| compound | superconducting temperature [K], lab-measured |
|---|---|
| YRuB2 | 7.6 |
| Nb (polycrystal, transition midpoint, EPT-76 scale) | 9.2701 |
| NbNi2Al (Fm-3m, Heusler) | 2.15 |
| BaFe1.8Co0.2As2 | 25.3 |
| LaNiAsO (P4/nmm, ZrCuSiAs type, undoped) | 2.4 |
| Bi2Sr2Ca0.92Y0.08Cu2O8.16 | 91 |
| YNi1.7Cu0.3B2C | 10.9 |
| Ti0.4V0.5Zr0.1 (polycrystal, β, as-cast) | 5.5 |
| LaMo6Se8 (Chevrel phase, upper end of transition width, zero pressure) | 11.39 |
| Nb0.25Hf0.75 (Im-3m, polycrystal, bcc, cold-worked) | 6.1 |
| FeSe (onset of diamagnetic signal, approximate) | 8.5 |
| Ti2InC | 3.1 |
| K3HgC60 (cubic) | 2.7 |
| LaNiSi | 1.23 |
| Si0.24V0.753Mn0.007 (Pm-3n, A15) | 16.25 |
| MoC (hexagonal) | 6.5 |
| PbMo6S8 (rhombohedral) | 15.2 |
| AgMo6S8 (film, Chevrel, sputtered and annealed, nominal composition) | 8.8 |
| Y9Co7 | 2 |
| Al5Re24 (I-43m, A12) | 3.35 |
| PrRu4Sb12 (Im-3, filled skutterudite, zero field) | 1.1 |
| HoMo6S8 (Chevrel phase, zero field, reentrant, normal again below 0.6 K) | 1.3 |
| Cu0.5C0.5Ba2Ca2Cu3O9 ((Cu,C)-1223, synthesised at high pressure) | 67 |
| SmFeAsO0.65F0.35 (polycrystal, Ta-sheathed powder-in-tube wire core, nominal composition) | 52 |
| SrTiO3 (1e+20 carriers per cm³, donor-doped n-type, approximate value) | 0.3 |
| Zr4Sn (Pm-3n, Cr3Si type) | 0.85 |
| Al3Mg2 (Al3Mg2 type) | 0.84 |
| PdTe2 (approximate value) | 1.5 |
| Bi2Sr2CaCu2O7.99 (ceramic, Bi-2212, onset) | 86 |
| LaBa1.8Ca0.2Cu3O7 (polycrystal, La-123, perovskite-related, oxygen content 7+delta) | 60 |
| Ga (ordinary crystalline material) | 1.1 |
| KFe2As2 | 3.4 |